Experimental results

| compound | melting point [K], measured |
|---|---|
| Hf (Im-3m, bcc) | 2530 |
| SmI3 | 1100 |
| Se (gray) | 493 |
| TaC (fcc) | 4160 |
| P (white (α-P4)) | 317 |
| ZnIn2S4 (R3m, melting or solidus temperature) | 1390 |
| HgS (F-43m, β, cubic) | 1100 |
| Sn (β, tetragonal, A5) | 505 |
| Mg(NO3)2(H2O)6 (congruent) | 363 |
| Gd2(WO4)3 | 1500 |
| K3NdI6 | 804 |
| Mo5Si3 (I4/mcm, D8m) | 2450 |
| CsNO3 (cubic) | 678 |
| GeO2 (crI) | 1390 |
| AsI3 | 419 |
| Tl | 577 |